Reported measurements

composition & method & unit cell \\
\hline
MnFe4(PO4)3(OH)5 (frondelite) & experiment & a = 13.81 Å, b = 16.968 Å, c = 5.182 Å \\
ThC1.99 (monoclinic, along c) & experiment & c = 6.744 Å \\
PbGa2S4 (orthorhombic) & experiment & c = 12.163 Å \\
Tl2Ba2CaCu2O8 (I4/mmm, tetragonal Tl-2212, 298 K) & experiment & a = 3.855 Å, c = 29.318 Å \\